- CrB2 (298.16 K): heat capacity (experimental) 53.52 J/(mol K)
- NdPO4 (298 K): heat capacity (experimental) 104.39 J/(mol K)
- NaCN (III, 298.15 K): heat capacity (experimental) 68.681 J/(mol K)
- Al (EC grade aluminum): heat capacity (experimental) 26 J/(mol K)
- BaSO4 (barytes, mean over 0-100 C, 273 to 373 K): heat capacity (experimental) 107 J/(mol K)
- Re (P63/mmc, hcp (A3), 293 K): heat capacity (experimental) 25.9 J/(mol K)
- Cd (cast, pure, 291 K): heat capacity (experimental) 25.85 J/(mol K)
- CeO2 (Fm-3m, fluorite): heat capacity (experimental) 66.9 J/(mol K)
- AlBr3 (298 K): heat capacity (experimental) 100.58 J/(mol K)
- C (graphite, 300 K): heat capacity (experimental) 8.58 J/(mol K)
- Cu: heat capacity (experimental) 24.53 J/(mol K)
- NaVO3: heat capacity (experimental) 98 J/(mol K)
- Al2O3 (R-3c, corundum (sapphire), 298 K): heat capacity (experimental) 77 J/(mol K)
- Si (Au-doped, 298 K): heat capacity (experimental) 20 J/(mol K)
- Ti3O5 (298.15 K): heat capacity (experimental) 150.8 J/(mol K)
- La (hexagonal, 298 K): heat capacity (experimental) 27.8 J/(mol K)
- Si3N4 (hexagonal): heat capacity (experimental) 101 J/(mol K)
- Pu (monoclinic, 293 K): heat capacity (experimental) 33.7 J/(mol K)
- Er (P63/mmc, hcp, 298 K): heat capacity (experimental) 28.1 J/(mol K)
- Ca (Fm-3m, fcc, 293 K): heat capacity (experimental) 24.98 J/(mol K)
- Al2O3 (298 K): heat capacity (experimental) 77.5 J/(mol K)
- Nd (hexagonal): heat capacity (experimental) 27.4 J/(mol K)
- Au (source labels it c_v, 300 K): heat capacity (experimental) 25.31 J/(mol K)
- K2O (298.15 K): heat capacity (experimental) 77.4 J/(mol K)